Table 2. Energy gap of some solids
Material	E_g (eV)
Eu₃InP₃	0.5
FeP₂	0.37